Measured properties

- InEr3C (Pm-3m, cubic antiperovskite): unit cell (measured) a = 4.832 Å
- Y (Im-3m, β, bcc, high-temperature phase, 1490 C to melting point): unit cell (measured) a = 4.11 Å
- Al3(OH)3(PO4)2(H2O)5 (wavellite): unit cell (measured) a = 9.621 Å, b = 17.363 Å, c = 6.994 Å
- GaCl3 (GaCl3 type, triclinic): unit cell (measured) a = 6.94 Å, b = 6.84 Å, c = 6.82 Å